Laboratory data

formula, source, bond length [Å]
"Th2(NO3)6(OH)2(H2O)8 (N-O(1), metal-coordinated oxygen of one nitrate, for N-O)", measured, 1.3
"Gd9.33(SiO4)6O2 (apatite, mean around non-silicate oxygen, 3-coordinated by Gd, for Gd-O)", measured, 2.2
TiBr3 (for Ti-Br), measured, 2.6
"Cu(NH3)4SO4(H2O) (mean metal-ammonia distance, for Cu-N)", measured, 2
"Sc (P63/mmc, hcp, for Sc-Sc, 298 K)", measured, 3.2
"KH2PO4 (Fdd2, orthorhombic ferroelectric, for O-H, 77 K)", measured, 1.1
"Na2MoO4(H2O)2 (Pbca, powder, for Mo-O)", measured, 1.8
"KCrO3F (scheelite type, for Cr-O)", measured, 1.6
"NaAl2(AlSi3)O10(OH)2 (P3112, paragonite-3T, mean over tetrahedral site T(2), about Si0.53Al0.47, for (Si,Al)-O)", measured, 1.7
"Nd4Re2O11 (P42/n, Re-Re pair in edge-sharing octahedra, for Re-Re)", measured, 2.4
"ReCl5 (P21/c, bridging Cl, for Re-Cl)", measured, 2.5
"Li2(Si0.25Ge0.75)2O5 (mean over LiO4 tetrahedron, for Li-O)", measured, 1.9
"BaTiO3 (tetragonal, longer Ba-OII distance, for Ba-O, 291 K)", measured, 2.9
"MgTe (tetrahedral structure, zinc blende or wurtzite, for Mg-Te)", measured, 2.8
"Nb3Br8 (R-3m, β, for Nb-Nb)", measured, 2.9
"CoSb3 (skutterudite, shorter edge of Sb4 rectangle, for Sb-Sb)", measured, 2.9
"Gd2Fe17 (P63/mmc, powder, Th2Ni17 type, quenched, for Fe-Fe)", measured, 2.4
"TiO2 (I41/amd, anatase, for Ti-O)", measured, 1.9
NiSe (for Ni-Se), measured, 2.5
"MgSiO3 (ilmenite, average distance, for Si-O)", measured, 1.8
"PbBr2 (shortest of several unequal bonds, for Pb-Br)", measured, 3
"CeFe4Sb12 (skutterudite, for Ce-Sb)", measured, 3.4
"LiScSiO4 (Pnma, olivine type, T-O(1) bond, shortest in tetrahedron, for Si-O)", measured, 1.6
"YBa2Cu3O6.95 (Pmmm, orthorhombic, Cu(2)-O(2) in-plane bond, for Cu-O)", measured, 1.9
"Ag2H2P2O7 (Fddd, P-OH bond, longer of two, for P-O)", measured, 1.5
"TiC (Fm-3m, rock salt, for Ti-C)", measured, 2.2
"Fe2.91Si0.09O4 (Fd-3m, spinel, octahedral site, for Fe-O)", measured, 2.1
"EuGe2 (shortest Eu-Ge distance, for Eu-Ge)", measured, 3.1
"K(HSO4)(H2SO4) (mean, unprotonated O, H2SO4 tetrahedra, for S-O)", measured, 1.4
"Sr0.9Ce0.1MnO3 (Pm-3m, cubic perovskite, for Mn-O, 350 K)", measured, 1.9
"NbO2 (rutile type, four of the six M-X bonds, for Nb-O)", measured, 2.1
"Gd6Cu8Ge8 (Immm, Gd6Cu8Ge8 type, for Cu-Ge)", measured, 2.5